Nb₆C₅
Band gap: 0 eV

Nb₃Ga
Band gap: 0 eV